Experimental results

## LiNbO3 (R3c)
Experimental results
spontaneous polarisation: 71 μC/cm²

## BaTiO3 (saturation polarization, 50 Hz loop, along c, 298 K)
Experimental results
spontaneous polarisation: 27 μC/cm²

## BiFeO3 (film, rhombohedral, 140 nm thick, chemical solution deposition)
Experimental results
spontaneous polarisation: 125 μC/cm²

## (NH4)2Cd2(SO4)3 (along [100], 93 K)
Experimental results
spontaneous polarisation: 0.5 μC/cm²

## Bi4Ti3O12 (monoclinic layered perovskite, along a, 298 K)
Experimental results
spontaneous polarisation: 50 μC/cm²

## SrBi2Ta2O9 (film, layered perovskite, approximate, Sr-deficient, Bi-rich precursor)
Experimental results
spontaneous polarisation: 10 μC/cm²

## Bi4Ti3O12 (approximate, component in a-b plane, in the basal plane)
Experimental results
spontaneous polarisation: 50 μC/cm²

## NH4In(SO4)2(H2O)12 (along [111])
Experimental results
spontaneous polarisation: 0.4 μC/cm²

## TbMn2O5 (maximum value, improper, magnetically induced, along b)
Experimental results
spontaneous polarisation: 0.04 μC/cm²

## BaTiO3 (P4mm, tetragonal, along c, 298 K)
Experimental results
spontaneous polarisation: 26 μC/cm²

## BiFeO3
Experimental results
spontaneous polarisation: 90 μC/cm²

## BaTiO3 (perovskite, saturation polarisation at high field, 296 K)
Experimental results
spontaneous polarisation: 26 μC/cm²